- Al2O3 (R-3c, (0001) face, corundum, approximate, O 2p band): valence band width (experimental) 8 eV
- HfSe3 (upper p-like valence band only): valence band width (experimental) 6 eV
- NaI: valence band width (experimental) 3.3 eV
- InAs (F-43m, zincblende, lowest s-like valence band at zone centre, relative to valence band maximum): valence band width (experimental) 12.3 eV
- GaAs (F-43m, zincblende, valence band top to Gamma1 point): valence band width (experimental) 13.8 eV
- Ge (Fd-3m, diamond structure): valence band width (experimental) 12.9 eV
- C (Fd-3m, diamond): valence band width (experimental) 21 eV